## Rh (standard enthalpy of atomisation, 298 K)
Measured results
cohesive energy: 556 kJ/mol

## Ag
Measured results
cohesive energy: 280 kJ/mol

## Cs (standard enthalpy of atomisation)
Measured results
cohesive energy: 76.5 kJ/mol

## Cr (enthalpy of atomization at room temperature, 298 K)
Measured results
cohesive energy: 397 kJ/mol

## Ti (sublimation enthalpy at 25 C, 298 K)
Measured results
cohesive energy: 473 kJ/mol

## Pt (sublimation enthalpy at 298.15 K, 298 K)
Measured results
cohesive energy: 565 kJ/mol

## Se (enthalpy of atomisation)
Measured results
cohesive energy: 227.07 kJ/mol

## Cu (enthalpy of atomisation at 298 K, 298 K)
Measured results
cohesive energy: 337.4 kJ/mol

## Pu (enthalpy of atomisation at 298 K, not 0 K, 298 K)
Measured results
cohesive energy: 364.4 kJ/mol

## K (sublimation energy at 298 K, 298 K)
Measured results
cohesive energy: 89.2 kJ/mol

## Tb (enthalpy of atomization)
Measured results
cohesive energy: 391 kJ/mol

## Pb (Fm-3m, A1 (fcc), enthalpy of sublimation at 298 K, 298 K)
Measured results
cohesive energy: 195 kJ/mol

## Tm (enthalpy of atomization at 298.15 K, 298.15 K)
Measured results
cohesive energy: 232.2 kJ/mol

## Na (atomisation enthalpy at 298 K, from standard state, 298 K)
Measured results
cohesive energy: 108.16 kJ/mol

## V (0 K)
Measured results
cohesive energy: 511 kJ/mol

## Sc (standard atomisation enthalpy at 298 K, 298 K)
Measured results
cohesive energy: 378 kJ/mol

## Sm (sublimation enthalpy at 25 C, 298 K)
Measured results
cohesive energy: 206.7 kJ/mol

## Ho (atomisation enthalpy)
Measured results
cohesive energy: 300.8 kJ/mol

## Cu (fcc, 0 K)
Measured results
cohesive energy: 337 kJ/mol

## Se (atomization enthalpy at 298 K, not 0 K, 298 K)
Measured results
cohesive energy: 227.2 kJ/mol

## K (atomization enthalpy at 298 K, not 0 K, 298 K)
Measured results
cohesive energy: 89 kJ/mol

## Cr (Im-3m, bcc, enthalpy of formation of monatomic gas)
Measured results
cohesive energy: 397 kJ/mol

## Mg (sublimation enthalpy at 298 K, 298 K)
Measured results
cohesive energy: 146 kJ/mol

## Ba (enthalpy of atomisation)
Measured results
cohesive energy: 180 kJ/mol